## Al2O3 (R-3c, sapphire, synthetic, 293 K)
Lab-measured results
elastic constant C11: 496.8 GPa

## BaSO4 (barite, 298 K)
Lab-measured results
elastic constant C11: 89.41 GPa

## Cu (Fm-3m, fcc, 298 K)
Lab-measured results
elastic constant C11: 168 GPa

## NH4LiSO4 (305.15 K)
Lab-measured results
elastic constant C11: 41.5 GPa

## Sc (P63/mmc, α, close-packed hexagonal, 300 K)
Lab-measured results
elastic constant C11: 98.1 GPa

## KCl (298 K)
Lab-measured results
elastic constant C11: 40.5 GPa

## CsBr (cubic, 298 K)
Lab-measured results
elastic constant C11: 30.63 GPa

## CaO (900 K)
Lab-measured results
elastic constant C11: 192 GPa

## Hf (α, adiabatic, 298 K)
Lab-measured results
elastic constant C11: 181.1 GPa

## Ti0.47V0.53 (β)
Lab-measured results
elastic constant C11: 167.6 GPa

## TiC (Fm-3m, NaCl structure)
Lab-measured results
elastic constant C11: 500 GPa

## NaCl (Fm-3m, halite, 500 K)
Lab-measured results
elastic constant C11: 41.16 GPa

## Ti0.27V0.73 (Im-3m, β (bcc))
Lab-measured results
elastic constant C11: 192.27 GPa

## Bi (trigonal, 293 K)
Lab-measured results
elastic constant C11: 62.8 GPa

## SiO2 (quartz)
Lab-measured results
elastic constant C11: 87 GPa

## MnO (296 K)
Lab-measured results
elastic constant C11: 222 GPa

## NaBr (Fm-3m, NaCl type, adiabatic, 298 K)
Lab-measured results
elastic constant C11: 40.37 GPa

## Na (Im-3m, bcc, 298 K)
Lab-measured results
elastic constant C11: 7.4 GPa

## SiO2 (quartz, adiabatic)
Lab-measured results
elastic constant C11: 85.4 GPa

## RbF
Lab-measured results
elastic constant C11: 57 GPa

## InSb (600 K)
Lab-measured results
elastic constant C11: 59.06 GPa

## HgS (α (cinnabar))
Lab-measured results
elastic constant C11: 35 GPa

## RbCl
Lab-measured results
elastic constant C11: 36.4 GPa

## Li (195 K)
Lab-measured results
elastic constant C11: 13.2 GPa